- Au: Grüneisen parameter (experimental) 3
- KCl: Grüneisen parameter (experimental) 1.5